Q: What density has been measured for HFe3Al2(PO4)4F(H2O)18 (mcauslanite, triclinic, calculated from X-ray cell)?
A: 2.2 g/cm³.

Task: give the experimental result for Be3Al2Si6O18 (beryl, 298 K).
Answer: density 2.7 g/cm³

Q: What density has been measured for ZnIn2Te4 (β, chalcopyrite type)?
A: 5.8 g/cm³.

Q: What density has been measured for PuO (Fm-3m, NaCl type, preparations of varying purity)?
A: 14 g/cm³.

Q: What density has been measured for Cr (288 K)?
A: 7.1 g/cm³.

Q: What density has been measured for Na2B4O7(H2O)10 (borax, typical value for natural mineral)?
A: 1.7 g/cm³.

Q: What density has been measured for Mg1.9V3O8 (monoclinic, calculated from unit cell)?
A: 3.4 g/cm³.

Task: give the experimental result for LiAl(PO4)F (amblygonite, specific gravity of mineral).
Answer: density 3 g/cm³

Task: give the experimental result for Co(NH3)5(S2O3)Cl(H2O) (Pnma).
Answer: density 1.9 g/cm³

Q: What density has been measured for Hg5Ga2Se8 (cubic)?
A: 7.4 g/cm³.

Q: What density has been measured for B2O3(H2O)3 (sassolite)?
A: 1.5 g/cm³.

Q: What density has been measured for PdTe (P63/mmc, kotulskite, nickeline type)?
A: 9.2 g/cm³.

Task: give the experimental result for Si (Fd-3m, diamond, 298 K).
Answer: density 2.3 g/cm³

Task: give the experimental result for MoO2F2 (298 K).
Answer: density 3.5 g/cm³

Task: give the experimental result for MgSO4(H2O) (C2/c, kieserite, measured specific gravity).
Answer: density 2.6 g/cm³

Task: give the experimental result for Y3Al5O12 (Ia-3d, garnet, from specific gravity).
Answer: density 4.5 g/cm³